SiC (F-43m, film, (100) face, 3C, grown on Si, with Au) | measured | Schottky barrier for electrons 0.87 eV
ZnO (film, nitrogen-doped layer, with Au) | measured | Schottky barrier for electrons 0.69 eV
GaAs (2e+17 carriers per cm³, n-type, oxide removed in sealed N2, with Ni) | measured | Schottky barrier for electrons 0.57 eV
Si ((001) face, n-type, laterally homogeneous, image-force lowering not corrected, with PtSi) | measured | Schottky barrier for electrons 0.87 eV
GaN (Sn-doped In2O3 (ITO) contact, deposited at 1 sccm oxygen, ideality factor 1.75, with In2O3, 298 K) | measured | Schottky barrier for electrons 0.67 eV
SiC (P63mc, 4H, Si-face, hydrogen-terminated before metallization, with Ti) | measured | Schottky barrier for electrons 1.09 eV
SiO2 (amorphous, film, zero oxide field, with Ag) | measured | Schottky barrier for electrons 4.15 eV
ZnO (chemically cleaned, air-exposed, with Au) | measured | Schottky barrier for electrons 0.66 eV
Si ((111) face, n-type, type B layer grown at room temperature, unannealed, interface probably disordered, with NiSi2) | measured | Schottky barrier for electrons 0.67 eV
GaAs ((001) face, laterally homogeneous contact, image-force corrected, with Ni) | measured | Schottky barrier for electrons 0.89 eV
GaAs ((100) face, n-type, chemically etched surface, with Pd, 300 K) | measured | Schottky barrier for electrons 0.93 eV
SiC (P63mc, (0001) face, 4H, n-type, as-deposited contact, with Ti) | measured | Schottky barrier for electrons 1.1 eV